Values from experiment

RbCl (Fm-3m, rock salt, 298 K) was studied experimentally, and its heat capacity equals 51.6 J/(mol K).
As measured, Fe3O4 (298 K) is found to have a heat capacity of 151.64 J/(mol K).
As measured, NaBr (Fm-3m) is found to have a heat capacity of 51.92 J/(mol K).
Si (298 K) was studied experimentally, and its heat capacity equals 20.03 J/(mol K).
Al2SiO5 (andalusite, 295 K) was studied experimentally, and its heat capacity equals 123 J/(mol K).
As measured, Cu3N (Pm-3m, D0_9, 298.15 K) is found to have a heat capacity of 90.8 J/(mol K).
As measured, HfC (cubic) is found to have a heat capacity of 36.2 J/(mol K).
As measured, NiSO4(H2O)6 (green, 298 K) is found to have a heat capacity of 327.86 J/(mol K).